Reported measurements

Al2O3 (R-3c, corundum) | measured | heat capacity 84.5 J/(mol K)
Sn (tetragonal) | measured | heat capacity 26 J/(mol K)
CaMgSi2O6 (C2/c, diopside, 298 K) | measured | heat capacity 166.52 J/(mol K)
FeS2 (Pa-3, pyrite, 298 K) | measured | heat capacity 62.17 J/(mol K)
Sn (gray tin, 298 K) | measured | heat capacity 25.77 J/(mol K)
C (Fd-3m, polycrystal, diamond, CVD) | measured | heat capacity 6.11 J/(mol K)
As2S3 (298 K) | measured | heat capacity 116.7 J/(mol K)
Ti | measured | heat capacity 25.24 J/(mol K)
Ru (P63/mmc, hcp, 298 K) | measured | heat capacity 25.3 J/(mol K)
Mo2N (298.15 K) | measured | heat capacity 63.85 J/(mol K)
P (white, 298 K) | measured | heat capacity 23.22 J/(mol K)
ZnO (P63mc, wurtzite, 298 K) | measured | heat capacity 41.05 J/(mol K)
Na0.96Al0.96Si2.04O6(H2O) (analcime, 298.15 K) | measured | heat capacity 211.53 J/(mol K)
Ag3AsO4 (P-43n, 298 K) | measured | heat capacity 173.9 J/(mol K)
HgS (298 K) | measured | heat capacity 48.8 J/(mol K)
Ti (298.15 K) | measured | heat capacity 25.06 J/(mol K)
Au (mean over range, 273 to 373 K) | measured | heat capacity 25.6 J/(mol K)
EuCl3 (P63/m, hexagonal, 298.15 K) | measured | heat capacity 107 J/(mol K)
CaWO4 (I41/a, scheelite, 292 to 323 K) | measured | heat capacity 116 J/(mol K)
Cu | measured | heat capacity 25.1 J/(mol K)
CuS (298 K) | measured | heat capacity 47.82 J/(mol K)
Cu (polycrystal, electrolytic tough pitch, 99.94% Cu, 0.04% O, 293 K) | measured | heat capacity 24.5 J/(mol K)
Sm (R-3m, α, 298 K) | measured | heat capacity 29.54 J/(mol K)
C (P63/mmc, graphite, 298.15 K) | measured | heat capacity 8.5 J/(mol K)